Experimental results

Cd (4s, for Cd) was studied experimentally, and its core-level binding energy equals 108.9 eV.